Values from experiment

In the laboratory, CaO (mean over 0-100 C, 273 to 373 K) shows a heat capacity of 41.8 J/(mol K).
According to lab measurements, TiN (cubic) has a heat capacity of 36.8 J/(mol K).
In the laboratory, Cd (mean over range, 273 to 373 K) shows a heat capacity of 26.3 J/(mol K).
According to lab measurements, C (diamond, natural, high purity, 300 K) has a heat capacity of 6.13 J/(mol K).
In the laboratory, AlP (298 K) shows a heat capacity of 42 J/(mol K).
According to lab measurements, KAlSi3O8 (potassium feldspar) has a heat capacity of 218 J/(mol K).
According to lab measurements, Cr7C3 (298 K) has a heat capacity of 210 J/(mol K).
According to lab measurements, Y3Al5O12 (Ia-3d, garnet, 300 K) has a heat capacity of 360 J/(mol K).
In the laboratory, V (Im-3m, bcc, mean over range, 273 to 373 K) shows a heat capacity of 25.4 J/(mol K).
According to lab measurements, SrBi2Ta2O9 (298.15 K) has a heat capacity of 286.6 J/(mol K).
According to lab measurements, CuCl2 (crII, 298.15 K) has a heat capacity of 71.88 J/(mol K).
According to lab measurements, Al2O3(H2O) (Pnma, diaspore, 298 K) has a heat capacity of 106.19 J/(mol K).
According to lab measurements, Mn3(AsO4)2 (298.15 K) has a heat capacity of 261.79 J/(mol K).
In the laboratory, KAlSi3O8 (microcline, 298 K) shows a heat capacity of 202.38 J/(mol K).
According to lab measurements, Cr2O3 (273 to 373 K) has a heat capacity of 114 J/(mol K).
In the laboratory, Sn shows a heat capacity of 27.5 J/(mol K).